Ge2Y is a metallic conductor, and has no bandgap.

For Y6Si2.5S14, E_g = 2.4 eV.